Laboratory data

compound	heat of adsorption (experimental) [kcal/mol]
Fe (for N2)	40
Pt ((111) face, bond energy relative to gaseous O atom, for O)	83.5
W ((100) face, desorption activation energy at zero coverage, beta2 state, for H2)	32
MnCl2 (zero surface coverage, for p-xylene, 413 to 433 K)	14.3
Ag ((111) face, for CO)	6
Ni (film, for N2, 77 K)	10
Pd ((100) face, initial, low coverage, for CO)	36.5
Ni (approximate, independent of coverage, for H2, 273 K)	19.5
W ((100) face, desorption activation energy at zero coverage, tightly bound atomic state, for N2)	79
CoCl2 (zero surface coverage, for 1-pentene, 323 to 353 K)	5.58
Co ((10-10) face, M-H bond energy, relative to free H atoms, derived from H2 desorption energy, for H)	60
Ag ((111) face, for CO)	6.5
Pt (catalyst, constant with coverage, probably non-selective adsorption, for O2, 273 to 293 K)	60
Ni ((111) face, for CO)	27
C (graphite, graphitized carbon black, isosteric, zero-coverage limit, for C3H8, 296.5 to 372 K)	6.26
Ir (polycrystal, for H2)	24
C (powder, uncoated graphitized carbon, low coverage, for acetone, 373 to 423 K)	8.3
C (powder, uncoated graphitized carbon, low coverage, for toluene, 373 to 423 K)	11.6
Pd ((111) face, initial heat, for NO)	31
Pt ((111) face, initial heat, molecular adsorption, for O2)	9
CoCl2 (zero surface coverage, for 1-pentyne, 323 to 353 K)	10.2
W (chemisorption, for N2)	85
W ((111) face, initial heat, for H2)	36.5
Pd (film, for H2, 298 K)	28